Measured properties

Task: give the experimental result for BaCu3(OH)2(VO4)2 (vésignéite).
Answer: monoclinic angle β 116 °

Task: give the experimental result for K2Zn3(SeO3)4.
Answer: monoclinic angle β 93 °